Measured properties

Measurements on ErFe10Cr2 (I4/mmm, ThMn12 type, 293 K) yield a saturation moment per atom of 0.88 μB. By experiment, one obtains for CuCr2Te3I (Fd-3m, spinel) a saturation moment per atom of 0.59 μB. By experiment, one obtains for Fe (Im-3m, bcc, derived from saturation magnetisation) a saturation moment per atom of 2.2 μB. Measurements on Y0.1Th0.9Fe3 (R-3m, powder, PuNi3 type, saturation above field-induced transition near 8 kOe, 4.2 K) yield a saturation moment per atom of 0.75 μB. By experiment, one obtains for DyCuAl (Fe2P type, printed per rare-earth atom) a saturation moment per atom of 2.9 μB. By experiment, one obtains for ErAl2 (4.2 K) a saturation moment per atom of 2.4 μB. By experiment, one obtains for MnCoGe (Pnma, TiNiSi type) a saturation moment per atom of 1.3 μB. Measurements on Fe3PtN (fcc) yield a saturation moment per atom of 1.6 μB. Measurements on Li0.5Fe2Cr0.5O4 (spinel) yield a saturation moment per atom of 0.23 μB. By experiment, one obtains for Sr2FeMoO6 (I4/m, polycrystal, tetragonal double perovskite, 5 K) a saturation moment per atom of 0.33 μB. Measurements on GdCo0.15Al1.85 (Fd-3m, C15) yield a saturation moment per atom of 2.5 μB. Measurements on Tb3Fe27.0Cr2.0 (C2/m, powder, 298 K) yield a saturation moment per atom of 0.69 μB.